- V3Ge (maximum reported value): superconducting temperature (lab-measured) 6 K